Values from experiment

As measured, Fe3P0.18B0.82 is found to have a Curie temperature of 800 K.

As measured, Pr0.5Ca0.5Mn0.9Ru0.1O3 is found to have a Curie temperature of 239 K.

Fe0.7Co0.3Ti was studied experimentally, and its Curie temperature equals 36 K.

La0.5Pr0.5(Fe0.88Si0.12)13 (thermally induced first-order transition) was studied experimentally, and its Curie temperature equals 186 K.

Gd0.42Fe0.58 (film, approximate, 30 nm film on Ni0.47Co0.53O) was studied experimentally, and its Curie temperature equals 480 K.

Eu0.9Sr0.1S0.5Se0.5 was studied experimentally, and its Curie temperature equals 7.4 K.

FeGe (P213, cubic B20) was studied experimentally, and its Curie temperature equals 280 K.

Fe2SiS4 (Pnma, olivine, antiferromagnetic to ferrimagnetic transition) was studied experimentally, and its Curie temperature equals 32 K.

HoFeNi4 was studied experimentally, and its Curie temperature equals 434 K.

As measured, La0.8Ba0.1Ca0.1Mn0.9Co0.1O3 is found to have a Curie temperature of 214 K.

CrO2 was studied experimentally, and its Curie temperature equals 393 K.

CrCuRhSe4 (spinel) was studied experimentally, and its Curie temperature equals 270 K.

Cr5S6 (approximate; collinear ferrimagnet, canted helimagnetic below about 160 K) was studied experimentally, and its Curie temperature equals 300 K.

YNi3 was studied experimentally, and its Curie temperature equals 33 K.

USSe (Pnma, PbCl2 type) was studied experimentally, and its Curie temperature equals 25 K.

As measured, Tb0.2Dy0.8Al2 (in a field of 19 kOe) is found to have a Curie temperature of 80 K.

Fe2Cr0.96Mn0.04Al (B2 type, disordered) was studied experimentally, and its Curie temperature equals 385 K.

Rh2MnSn (Fm-3m, L2_1 Heusler) was studied experimentally, and its Curie temperature equals 420 K.

FeOOH (feroxyhite (δ')) was studied experimentally, and its Curie temperature equals 400 K.

Pt0.99Co0.01 (approximate) was studied experimentally, and its Curie temperature equals 8 K.

La0.7Ca0.3MnO3 (perovskite) was studied experimentally, and its Curie temperature equals 250 K.

NpB2 (polycrystal) was studied experimentally, and its Curie temperature equals 99.5 K.

Sr2FeMoO6 (I4/m, polycrystal, tetragonal double perovskite) was studied experimentally, and its Curie temperature equals 410 K.

As measured, GdZn is found to have a Curie temperature of 270 K.